compound & method & microindentation hardness [kgf/mm²] \\
\hline
Cr4B (load 50 g) & experiment & 1240 \\
NdB6 (Pm-3m, CaB6 type) & experiment & 2540 \\
ThC2 (50-200 g load) & experiment & 600 \\
TaC0.99 (Fm-3m, B1) & experiment & 2500 \\